{"formula": "CuO (298 K)", "source": "measured", "formation enthalpy [kJ/mol]": -155.3}
{"formula": "AlBr3", "source": "measured", "formation enthalpy [kJ/mol]": -506}
{"formula": "CaHPO4 (monetite, 298 K)", "source": "measured", "formation enthalpy [kJ/mol]": -1814.4}
{"formula": "CuGe3Se4 (298 K)", "source": "measured", "formation enthalpy [kJ/mol]": -246}
{"formula": "CaAl2Si4O12(H2O)2 (wairakite, 298 K)", "source": "measured", "formation enthalpy [kJ/mol]": -6647}
{"formula": "HgO (red, 298 K)", "source": "measured", "formation enthalpy [kJ/mol]": -90.854}
{"formula": "WO3 (298 K)", "source": "measured", "formation enthalpy [kJ/mol]": -818}
{"formula": "Fe2O3", "source": "measured", "formation enthalpy [kJ/mol]": -831.1}
{"formula": "CeS (cubic, 298 K)", "source": "measured", "formation enthalpy [kJ/mol]": -456.5}
{"formula": "FeCO3 (R-3c, siderite, 298 K)", "source": "measured", "formation enthalpy [kJ/mol]": -747.68}
{"formula": "KAlSi3O8 (adularia, 298 K)", "source": "measured", "formation enthalpy [kJ/mol]": -3796}
{"formula": "Ca4Al2(CO3)(OH)12(H2O)3 (AFm, 298 K)", "source": "measured", "formation enthalpy [kJ/mol]": -7618.6}
{"formula": "InAs (cubic, 298 K)", "source": "measured", "formation enthalpy [kJ/mol]": -57.7}
{"formula": "CoS0.89 (298 K)", "source": "measured", "formation enthalpy [kJ/mol]": -95}
{"formula": "TlCl (Pm-3m, CsCl type)", "source": "measured", "formation enthalpy [kJ/mol]": -204}
{"formula": "NaBr (298 K)", "source": "measured", "formation enthalpy [kJ/mol]": -361.95}